Experimental results

According to lab measurements, Cu2Se (tetragonal, low-temperature phase below 120 C) has a unit cell of a = 11.52 Å, c = 11.74 Å.
According to lab measurements, ZrS2 (P-3m1, 1T) has a unit cell of c = 5.83 Å.
In the laboratory, LiBH4 (orthorhombic, 298 K) shows a unit cell of c = 6.82 Å.
In the laboratory, (NH4)2UF6 (γ) shows a unit cell of a = 16.17 Å, b = 14.07 Å, c = 11.69 Å.
In the laboratory, Nd2Co7H6.2 shows a unit cell of a = 5.27 Å, c = 25.92 Å.
In the laboratory, V3Ga (Pm-3n, A15) shows a unit cell of a = 4.82 Å.
According to lab measurements, Cu has a unit cell of a = 3.61 Å.
In the laboratory, H1.25Al11O17.125 (P63/mmc, β-alumina, prepared from NH4 form) shows a unit cell of c = 22.65 Å.
According to lab measurements, MnFe2(PO4)2(OH)2(H2O)8 (stewartite) has a unit cell of a = 10.4 Å, b = 10.67 Å, c = 7.22 Å.
According to lab measurements, Mg2Cu (Cb (Mg2Cu type)) has a unit cell of a = 5.28 Å, b = 9.07 Å, c = 18.25 Å.
In the laboratory, Mn3In (D8_3) shows a unit cell of a = 9.45 Å.
In the laboratory, KHCO3 (monoclinic, P21/a setting) shows a unit cell of a = 15.18 Å.
In the laboratory, Ca2Al2.884Fe0.116Si3O12(OH) (zoisite, synthetic, 298 K) shows a unit cell of a = 16.2 Å, b = 5.56 Å, c = 10.04 Å.
In the laboratory, AgCd2InS4 (possibly a solid solution composition) shows a unit cell of a = 4.11 Å, c = 6.71 Å.
According to lab measurements, KI (298 K) has a unit cell of a = 7.05 Å.
In the laboratory, Ta0.65Rh0.35 (P42/mnm, σ) shows a unit cell of a = 9.82 Å, c = 5.1 Å.
According to lab measurements, AlN (P63mc, wurtzite) has a unit cell of c = 4.96 Å.
In the laboratory, KH2PO4 (I-42d, tetragonal) shows a unit cell of a = 7.43 Å, c = 6.94 Å.
In the laboratory, Bi2W2O9 (cation-deficient Aurivillius) shows a unit cell of a = 5.44 Å, b = 5.41 Å, c = 23.74 Å.
In the laboratory, Na3ZnB5O10 shows a unit cell of a = 6.67 Å, b = 18.17 Å, c = 7.87 Å.
In the laboratory, SrZn0.5Mn1.5Fe16O27 (P63/mmc, powder, W-type hexaferrite) shows a unit cell of a = 5.9 Å, c = 32.79 Å.
According to lab measurements, (NH4)4Mo8O26(H2O)4 (triclinic) has a unit cell of c = 7.88 Å.
According to lab measurements, Mn5SiC has a unit cell of a = 10.2 Å, b = 8.04 Å, c = 7.63 Å.
In the laboratory, Hg3CrO4S2 (edoylerite, monoclinic) shows a unit cell of c = 7.44 Å.